Measured properties

[measured] Cu0.775Zn0.225 (intrinsic coefficient in a concentration gradient, from Darken analysis, not tracer, for Cu, 1058 K): diffusion coefficient = 2.2e-09 cm²/s
[measured] Cr2O3 (lattice diffusion, oxygen activity 5e-20, Cr/Cr2O3 equilibrium, for Cr, 1373 K): diffusion coefficient = 9.6e-18 cm²/s
[measured] AgSbS2 (for Sb, 673 K): diffusion coefficient = 2.9e-11 cm²/s
[measured] GaAs (effective value at surface Zn concentration about 1e20 cm-3, 10 s rapid thermal pulse, from junction depth, for Zn, 1048 K): diffusion coefficient = 4e-11 cm²/s
[measured] Pb (chemical diffusion, 2.0 at.% Mg, for Mg, 523 K): diffusion coefficient = 8.6e-10 cm²/s
[measured] Fe3Si (for Si, 1373 K): diffusion coefficient = 3e-09 cm²/s
[measured] La0.80Sr0.20MnO3 (perovskite, tracer D*, pO2 1 atm, for O, 1173 K): diffusion coefficient = 1.27e-12 cm²/s
[measured] Si (for Ni, 1423 K): diffusion coefficient = 4.33e-05 cm²/s
[measured] Si (amorphous, film, hydrogenated (a-Si:H), approximate value, for O, 723 K): diffusion coefficient = 6e-18 cm²/s
[measured] C (film, diamond, effective, excess deuterium in B-doped epilayer with boron already paired with D, for D, 748 K): diffusion coefficient = 1.5e-14 cm²/s
[measured] Cu2Te (for Ag, 603 K): diffusion coefficient = 3.6e-07 cm²/s
[measured] U0.99773Co0.00227 (γ (bcc), self-diffusion of U in dilute U-Co solid solution, for U, 1095.55 K): diffusion coefficient = 6.53e-09 cm²/s
[measured] Pb (2 at% Mg, for Mg, 493 K): diffusion coefficient = 1.2e-10 cm²/s
[measured] Ge (for Co, 1073 K): diffusion coefficient = 9e-07 cm²/s
[measured] CuI (interdiffusion, about 5 mol% concentration difference, for Ag, 753 K): diffusion coefficient = 2.38e-05 cm²/s
[measured] Pb (starting concentration 0.26 at% Mg, for Mg, 543 K): diffusion coefficient = 9.4e-10 cm²/s
[measured] Fe (ferrite, for Si, 1708 K): diffusion coefficient = 1.1e-07 cm²/s
[measured] Si (for Li, 1123 K): diffusion coefficient = 5e-06 cm²/s
[measured] Pu (0.01 at% Mg, for Mg, 693 K): diffusion coefficient = 6.1e-11 cm²/s
[measured] V (for Ti, 1373 K): diffusion coefficient = 1.6e-12 cm²/s
[measured] GaN (film, for Er, 1073 K): diffusion coefficient = 2e-17 cm²/s
[measured] SiO2 (amorphous, for Ar, 1273 K): diffusion coefficient = 1.4e-09 cm²/s
[measured] Li0.9Ni0.33Mn0.33Co0.33O2 (layered, approximate, for Li, 298 K): diffusion coefficient = 4e-10 cm²/s
[measured] Fe (for Ni, 1473 K): diffusion coefficient = 9.3e-11 cm²/s